Experimental results

Mg0.23Zn0.77O (P63mc, film, wurtzite, 1s, metal-oxygen component of two-Gaussian fit, for O) by measurement -> core-level binding energy 530 eV
C (1s, vapour-grown carbon fibre, not heat treated, for C) by measurement -> core-level binding energy 284.5 eV
ZnS (powder, 2p, higher-energy peak of doublet, for Zn) by measurement -> core-level binding energy 1044.9 eV
K2Pt(SCN)4 (Pt 4f7/2, for Pt) by measurement -> core-level binding energy 72.8 eV
FeP (Fe 3p, C 1s reference 285 eV, for Fe) by measurement -> core-level binding energy 54.8 eV
Ir (N5, for Ir) by measurement -> core-level binding energy 295 eV
YF3 (3d3/2, for Y) by measurement -> core-level binding energy 161 eV
U (6s, for U) by measurement -> core-level binding energy 44 eV
Na2MoO4 (1s, C 1s = 285.0 eV reference, for Na) by measurement -> core-level binding energy 1071.9 eV
Rh2O3 (O 1s, average of database entries, for O) by measurement -> core-level binding energy 530.6 eV
Mn (2s, for Mn) by measurement -> core-level binding energy 769.4 eV
Na3Au(S2O3)2 (4f7/2, referenced to Au metal 4f7/2 at 84.0 eV, for Au) by measurement -> core-level binding energy 85.1 eV
AlF3 (powder, ϑ, F 1s, main species, referenced to Au 4f7/2 at 84 eV, for F) by measurement -> core-level binding energy 687.9 eV
CuSO4 (powder, O 1s, for O, 300 K) by measurement -> core-level binding energy 532 eV
TiO2 (O 1s, rounded value, for O) by measurement -> core-level binding energy 530 eV
Mg (1s, relative to vacuum level (work function added), for Mg) by measurement -> core-level binding energy 1306.7 eV
CaSb2O6 (P-31m, powder, hexagonal, P-31m, 2p3/2, doped with 2 mol% Mn4+, for Ca) by measurement -> core-level binding energy 346.03 eV
Be (1s, relative to Fermi level, for Be) by measurement -> core-level binding energy 111.4 eV
CuInS2 (film, 2p3/2, In-rich film, for Cu) by measurement -> core-level binding energy 932.8 eV
Rh (3d3/2, for Rh) by measurement -> core-level binding energy 312 eV
Si (2p, for Si) by measurement -> core-level binding energy 99.7 eV
Na2CO3 (1s, for C) by measurement -> core-level binding energy 289.4 eV
BaTi0.96Fe0.04O3 (P4mm, ceramic, tetragonal, 2p3/2, for Fe) by measurement -> core-level binding energy 711.48 eV
SiO2 (amorphous, film, Si 2p, layer on Si, for Si) by measurement -> core-level binding energy 103.4 eV